Laboratory data

[experimental] Ba(MnO4)2 (298 K): density = 3.77 g/cm³
[experimental] Na2SO4 (Fddd, thenardite): density = 2.7 g/cm³
[experimental] NbCl4: density = 3.14 g/cm³
[experimental] Y3Fe5O12 (garnet, 298 K): density = 5.18 g/cm³
[experimental] AsS (pararealgar, calculated from measured cell): density = 3.499 g/cm³
[experimental] Hf (given as specific gravity): density = 13.31 g/cm³
[experimental] ZrSi (Pnma, FeB type): density = 5.66 g/cm³
[experimental] ZnCO3 (trigonal, 298 K): density = 4.44 g/cm³
[experimental] Bi6Te2O13 (pingguite, natural mineral, calculated from X-ray cell): density = 8.64 g/cm³
[experimental] BaHgGeSe4 (orthorhombic, calculated from lattice parameters, 153 K): density = 5.812 g/cm³
[experimental] CaMg(CO3)2 (dolomite): density = 2.85 g/cm³
[experimental] (NH4)2SO4 (orthorhombic, 323 K): density = 1.769 g/cm³
[experimental] V2C (P-3m1, Mo2C type): density = 5.75 g/cm³
[experimental] Nd3Fe0.5SnS7 (hexagonal, calculated from lattice parameters): density = 5.095 g/cm³
[experimental] RbAu (Pm-3m, CsCl type): density = 6.78 g/cm³
[experimental] Ba3AlAs3 (orthorhombic, from X-ray cell, 200 K): density = 4.87 g/cm³
[experimental] Ni3Al: density = 7.45 g/cm³
[experimental] MnLu2S4 (Fd-3m, spinel): density = 5.44 g/cm³
[experimental] Na2Mo2O7 (Cmce, orthorhombic): density = 3.53 g/cm³
[experimental] Na5.71U2.29F14.87 (tetragonal, Na3UF7 type): density = 4.85 g/cm³
[experimental] LaF3 (293 K): density = 5.9 g/cm³
[experimental] Au (specific gravity of solid metal): density = 19.3 g/cm³
[experimental] Pr2(SO4)3(H2O)5 (monoclinic, 289 K): density = 3.176 g/cm³
[experimental] BaSO4 (barite, specific gravity, rounded): density = 4.5 g/cm³